formula & method & Curie temperature [K] \\
\hline
NiMnSb (Heusler) & experiment & 728 \\
(Fe0.8Mn0.2)3Al & experiment & 350 \\